Consider CsH3(SeO3)2, which has a band gap of about 4.77 eV.

VH0.5 has a band gap of 0 eV. It is a metal.